Measured properties

| composition | density [g/cm³], measured |
|---|---|
| GaSb (298 K) | 5.6137 |
| CdAl2S4 (I-4, defect chalcopyrite) | 3.06 |
| Na2Ca(SO4)2 (glauberite, specific gravity) | 2.81 |
| Sn (293 K) | 7.284 |
| AgCrSnSe4 (Fd-3m, spinel) | 5.978 |
| CaCO3 (R-3c, calcite, mineral specific gravity) | 2.72 |
| Al2Mg5Se8 (Pna21, orthorhombic, directly measured density) | 4.08 |
| GaAs (298 K) | 5.3169 |
| Pb4Bi6S9Se4 (weibullite) | 6.97 |
| Cu2Mg (298 K) | 5.76 |
| PtCu (rhombohedral mineral, calculated from X-ray cell) | 15.63 |
| NH4Al(SO4)2 (hexagonal, 293 K) | 2.45 |
| Rb2TbO3 (Cmc21, powder, low-temperature, Cs2PbO3 type) | 5.05 |
| RbHSO4 (289 K) | 2.892 |
| K2PdO2 (Immm, X-ray density) | 4.44 |
| Pb (298 K) | 11.4 |